Measured properties

formula & method & longitudinal speed of sound [km/s] \\
\hline
MnSi (along [110], 6.5 K) & experiment & 7.49 \\
Y3Al5O12 (garnet, along [001]) & experiment & 8.57 \\
Ag (along [111], 293 K) & experiment & 3.92 \\
SiO2 (quartz) & experiment & 6.04 \\
BaTiO3 (tetragonal, along c, 293 K) & experiment & 5.5 \\
Yb2O3 (Ia-3, polycrystal, Mn2O3 type, 298 K) & experiment & 5.098 \\
Au (polycrystal, 293 K) & experiment & 3.24 \\
InAs (along [111], 293 K) & experiment & 4.42 \\
Ge (along [111], 293 K) & experiment & 5.56 \\
BaSO4 (barite, isotropic polycrystal average) & experiment & 4.49 \\
Mg0.85Fe0.15SiO3 (orthopyroxene, along [110]) & experiment & 7.991 \\
LiTaO3 & experiment & 6.2 \\
AgCl (Fm-3m, rock salt, Hill average of single-crystal elastic constants, 295 K) & experiment & 3.114 \\
NH4H2PO4 (tetragonal, along [100], 293 K) & experiment & 6.15 \\
KMnF3 (polycrystal, perovskite structure) & experiment & 5.62 \\
MgAl7O11.5 (Fd-3m, spinel, along [100]) & experiment & 9.1 \\
SiO2 (amorphous) & experiment & 5.93 \\
CaO (isotropic average from elastic moduli, 900 K) & experiment & 7.799 \\
W (isotropic average from single-crystal elastic constants, 673 K) & experiment & 5.153 \\
TlGaSe2 (along [100], 293 K) & experiment & 3.25 \\
Re (hexagonal, along c, 293 K) & experiment & 5.92 \\
CaMgSi2O6 (diopside, along [010]) & experiment & 7.25 \\
GaAs (along [111], 300 K) & experiment & 5.397 \\
CdS (along [11-20]) & experiment & 4.17 \\
CaCO3 (calcite) & experiment & 6.64 \\
RbCaF3 (Pm-3m, cubic perovskite, isotropic Hill average of measured single-crystal elastic constants, 298 K) & experiment & 5.028 \\
CaWO4 (tetragonal, Hill average of single-crystal elastic constants, 295 K) & experiment & 4.553 \\
MgO (isotropic average from single-crystal moduli, 300 K) & experiment & 9.73 \\
Ni (cubic, 0 K) & experiment & 5.86 \\
(ZrO2)0.88(Y2O3)0.12 (Fm-3m, fluorite, Hill average from single-crystal constants, 298 K) & experiment & 7.277 \\
InSb & experiment & 3.7 \\
Nd & experiment & 2.84 \\